Task: give the experimental result for Ag2O.
Answer: formation enthalpy -31.3 kJ/mol

Q: What formation enthalpy has been measured for Cu(NH3)4(NO3)2?
A: -812.95 kJ/mol.